Experimental results

- Pt0.42Re0.58 (hexagonal (Re) solid solution, saturation limit, composition approximate): unit cell (experimental) a = 2.766 Å, c = 4.431 Å
- Ba2Si3O8 (monoclinic): unit cell (experimental) a = 12.478 Å